Values from experiment

formula, source, magnetic order
CaCuO2 (infinite-layer), experimental, antiferromagnetic
"DyVO3 (Pnma, GdFeO3-type perovskite, G-type spin order of V)", experimental, antiferromagnetic
"La2SrFe2CoO9 (Immm, ceramic, orthorhombic triple perovskite, second ordering effect near 50 K)", experimental, ferromagnetic
"FeSiO3 (ferrosilite, orthopyroxene)", experimental, antiferromagnetic
Mn1.9Cr0.1Sb (below first-order transition to ferrimagnetic at 309 K), experimental, antiferromagnetic
NdOs2, experimental, ferromagnetic
"SrTi2Zn2Fe10O22 (ceramic, Y-type hexaferrite, at room temperature)", experimental, ferrimagnetic
"Fe (Fm-3m, γ, metastable phase, commensurate)", experimental, antiferromagnetic